Laboratory data

Measurements on Cd (for Cd) yield an activation energy of diffusion of 17.6 kcal/mol.
Measurements on Ni (for Sb, 1203 to 1673 K) yield an activation energy of diffusion of 63.06 kcal/mol.
Measurements on Fe0.9236Si0.0764 (for Fe, 1173 to 1373 K) yield an activation energy of diffusion of 54.5 kcal/mol.
Measurements on Zr0.995Mn0.005 (polycrystal, for Mn, 1173 to 1473 K) yield an activation energy of diffusion of 32.4 kcal/mol.
Measurements on Nb0.05U0.95 (polycrystal, for U, 1223 to 1323 K) yield an activation energy of diffusion of 34 kcal/mol.
Measurements on V (for O) yield an activation energy of diffusion of 29.3 kcal/mol.
By experiment, one obtains for Zr (Im-3m, polycrystal, β, lower-energy term of two listed, for Ce, 1153 to 1873 K) an activation energy of diffusion of 41.4 kcal/mol.
Measurements on Mo (interdiffusion, for Nb, 2073 to 2438 K) yield an activation energy of diffusion of 138 kcal/mol.
By experiment, one obtains for Cr0.201Fe0.799 (polycrystal, bcc, for Ni) an activation energy of diffusion of 53.59 kcal/mol.
By experiment, one obtains for KAlSi3O8 (microcline, natural detrital K-feldspar separate, 39Ar tracer, for Ar) an activation energy of diffusion of 36.6 kcal/mol.
Measurements on Ag (for Ni) yield an activation energy of diffusion of 55 kcal/mol.
By experiment, one obtains for Zr (polycrystal, β, for Mo, 1628 to 1833 K) an activation energy of diffusion of 58.2 kcal/mol.
By experiment, one obtains for Ca0.16Zr0.84O1.84 (Ca-stabilized, 16 mol% CaO, for Ca) an activation energy of diffusion of 109 kcal/mol.
Measurements on Zn (for In, along c, 544 to 686 K) yield an activation energy of diffusion of 19.1 kcal/mol.
By experiment, one obtains for Nb0.8U0.2 (polycrystal, for U, 1823 to 2073 K) an activation energy of diffusion of 67 kcal/mol.
Measurements on Tl (polycrystal, β, for Ag, 503 to 583 K) yield an activation energy of diffusion of 11.9 kcal/mol.
Measurements on Zr0.84Ca0.16O1.84 (polycrystal, same value given for 12 and 16 mol% CaO, for Zr) yield an activation energy of diffusion of 92.5 kcal/mol.
Measurements on GaAs (F-43m, zinc blende, for Li, 523 to 773 K) yield an activation energy of diffusion of 23.1 kcal/mol.
Measurements on Ag0.9975Pb0.0025 (polycrystal, for Pb, 973 to 1073 K) yield an activation energy of diffusion of 37.8 kcal/mol.
By experiment, one obtains for Th (α, chemical diffusion, for He, 1173 to 1723 K) an activation energy of diffusion of 38 kcal/mol.
Measurements on SiO2 (quartz, for Na, along c, 573 to 773 K) yield an activation energy of diffusion of 24 kcal/mol.
Measurements on SiC (α, doped with 600 ppm Al, for C, along c, 2126 to 2333 K) yield an activation energy of diffusion of 141 kcal/mol.
Measurements on Sn (I41/amd, β, for Sn, in the basal plane) yield an activation energy of diffusion of 25.9 kcal/mol.
By experiment, one obtains for U (Im-3m, polycrystal, γ, for Cr, 1070 to 1310 K) an activation energy of diffusion of 24.46 kcal/mol.
By experiment, one obtains for Ni (Fm-3m, fcc, for Si, 1373 to 1573 K) an activation energy of diffusion of 61.7 kcal/mol.
By experiment, one obtains for NaCl (sulfate ion as diffusant, for SO4, 813 to 1013 K) an activation energy of diffusion of 25.8 kcal/mol.
By experiment, one obtains for Co0.49Ni0.51 (polycrystal, paramagnetic region, for Ni) an activation energy of diffusion of 60.6 kcal/mol.
By experiment, one obtains for Co0.406Mn0.2045Ni0.389 (polycrystal, for Co, 1293 to 1393 K) an activation energy of diffusion of 57.5 kcal/mol.
Measurements on Mo0.01Ti0.99 (β, interdiffusion, for Mo, 1211 to 1521 K) yield an activation energy of diffusion of 24 kcal/mol.
Measurements on ThO2 (Fm-3m, polycrystal, fluorite, high-energy (normal diffusion) stage, Xe introduced by fast-neutron irradiation, for Xe) yield an activation energy of diffusion of 106 kcal/mol.
By experiment, one obtains for ZnS (low-temperature branch, listed at 950 C, for Zn) an activation energy of diffusion of 35 kcal/mol.
By experiment, one obtains for Cu (for Zn) an activation energy of diffusion of 46 kcal/mol.